- LiCaAlF6 (P-31c): unit cell (measured) a = 5 Å, c = 9.65 Å
- CdPd3O4 (Pm-3n, NaxPt3O4 type): unit cell (measured) a = 5.741 Å
- Si0.238V0.747C0.016 (Pm-3n, A15): unit cell (measured) a = 4.724 Å
- TmFe4B (P6/mmm, CeCo4B type, 298 K): unit cell (measured) a = 5.023 Å